Experimental results

As measured, SrO (3d5/2, oxide grown on metal, for Sr) is found to have a core-level binding energy of 132.1 eV.

FeOOH (Fe 2p3/2, for Fe) was studied experimentally, and its core-level binding energy equals 711.3 eV.

Fe (2p1/2, relative to Fermi level, for Fe) was studied experimentally, and its core-level binding energy equals 719.9 eV.

Pd (3d5/2, relative to Fermi level, for Pd) was studied experimentally, and its core-level binding energy equals 335.2 eV.

Ag (3d, for Ag) was studied experimentally, and its core-level binding energy equals 367.8 eV.

Ni (3p1/2, for Ni) was studied experimentally, and its core-level binding energy equals 67 eV.

As measured, Sb2O3 (3d3/2, for Sb) is found to have a core-level binding energy of 539.6 eV.

HfO2 (4f7/2, for Hf) was studied experimentally, and its core-level binding energy equals 17 eV.

As measured, PtIn2 (4f7/2, treated at 400 °C in vacuum, for Pt) is found to have a core-level binding energy of 71.4 eV.

NaNO3 (1s, for N) was studied experimentally, and its core-level binding energy equals 407.3 eV.

Li1.2Mn0.54Ni0.13Co0.13O2 (layered, 2p3/2, Co3+, for Co) was studied experimentally, and its core-level binding energy equals 779.9 eV.

Mo (4p, unresolved doublet, for Mo) was studied experimentally, and its core-level binding energy equals 35.1 eV.

Se (3d5/2, for Se) was studied experimentally, and its core-level binding energy equals 55.7 eV.

BiOCl (powder, tetragonal, 4f7/2, for Bi) was studied experimentally, and its core-level binding energy equals 159 eV.

As measured, Fe2O3 (1s, in transfer film on steel, for O) is found to have a core-level binding energy of 530.2 eV.

Ru (3p3/2, for Ru) was studied experimentally, and its core-level binding energy equals 461.5 eV.

As measured, K3FeF6 (2p3/2, for Fe) is found to have a core-level binding energy of 714.1 eV.

As measured, CeF4(H2O) (3d5/2, Ce(IV) signal, relative to vacuum level, for Ce) is found to have a core-level binding energy of 907.6 eV.

Te (4d5/2, relative to Fermi level, for Te) was studied experimentally, and its core-level binding energy equals 40.3 eV.

As measured, LaTi0.5Cu0.5O3 (perovskite, O 1s, spent catalyst after H2 reduction and CO hydrogenation, for O) is found to have a core-level binding energy of 529.6 eV.

As measured, Nb (3d5/2, for Nb) is found to have a core-level binding energy of 202.3 eV.

IrO2 (4f7/2, for Ir) was studied experimentally, and its core-level binding energy equals 62 eV.

Ga (3d, average of unresolved doublet, for Ga) was studied experimentally, and its core-level binding energy equals 18 eV.

As measured, HfO2 (film, 4f, on SiO2/Si, no Al2O3 interlayer, for Hf) is found to have a core-level binding energy of 18.02 eV.